Laboratory data

| composition | isomer shift [mm/s], experimental |
|---|---|
| Os (189Os 69.6 keV transition, relative to 189Ir metal source, for Os) | 0.008 |
| Mn0.4Cd1.6Sb2O7 (pyrochlore, relative to SnO2 (121Sn source), for Sb, 4.2 K) | 0 |
| Fe2Mg0.1Al0.1Si4O10(OH)2 (pyrophyllite, against Fe metal; octahedral Fe3+, 7% of area, for Fe, 298 K) | 0.43 |
| SrFe3Cr9O19 (2b site, relative to Rh, paramagnetic, for Fe, 295 K) | 0.17 |
| Si (dilute 197Au impurity in the host lattice, against metallic gold, for Au) | 3.3 |
| Au (against Pt source, for Au, 4.2 K) | -1.1 |
| Fe2Zr (Fd-3m, C15, relative to alpha-Fe, for Fe, 298 K) | -0.15 |
| Fe0.9Ir0.1 (193Ir 73 keV line, against 193Os/Os source, for Ir, 4.2 K) | 0.41 |
| EuPd2Si2 (relative to EuF3; annealed crystalline sample, main component (80% of area), for Eu, 4.2 K) | -0.5 |
| Np2S3 (relative to NpO2, for Np, 77 K) | 35 |
| FeS2 (Pnnm, marcasite, relative to metallic Fe, for Fe, 298 K) | 0.27 |
| Sn (I41/amd, β, relative to BaSnO3, bulk sample, for Sn, 295 K) | 2.6 |
| Fe7S8 (monoclinic pyrrhotite, relative to metallic Fe, 34.5 T sextet, for Fe, 80 K) | 0.81 |
| Li5Sn2 (relative to BaSnO3, 6c site, for Sn, 298 K) | 2 |
| SrFe3Cr9O19 (4f1 site, relative to Rh, paramagnetic, for Fe, 295 K) | 0.25 |
| AlFeF5(H2O)7 (Fe2+ in Fe(OH2)6 octahedra, relative to metallic iron at RT, for Fe, 293 K) | 1.2 |